- Mn0.3NbS2 (6.5e+21 carriers per cm³): resistivity (experimental) 150 μΩ cm